{"formula": "HIO3 (α)", "source": "measured", "elastic constant C12 [GPa]": 6}
{"formula": "NaNO2", "source": "measured", "elastic constant C12 [GPa]": 12}